CaCl2(H2O)6 by measurement -> melting point 29 °C
ErI3 (hexagonal) by measurement -> melting point 1014 °C
KN3 by measurement -> melting point 354 °C
Pa by measurement -> melting point 1560 °C
ReF7 (boundary of solid and liquid vapour-pressure ranges) by measurement -> melting point 48.3 °C
HgAlBr4 by measurement -> melting point 261 °C
Hg3S2Cl2 (congruent) by measurement -> melting point 548 °C
CaS by measurement -> melting point 2525 °C
HoB66 (cubic) by measurement -> melting point 2025 °C
GaSb (F-43m, zincblende) by measurement -> melting point 712 °C
NaFe(SO4)2 by measurement -> melting point 690 °C
Ni3P (incongruent, melts with decomposition) by measurement -> melting point 970 °C